Q: What static permittivity has been measured for SiC (4H, 100 kHz to 1 MHz, in the basal plane, 298 K)?
A: 9.8.